Na₂KSb is a semiconductor whose band gap is 1.0 eV.

The band gap of PrRu₄Sb₁₂ is 0 eV, as it is metallic.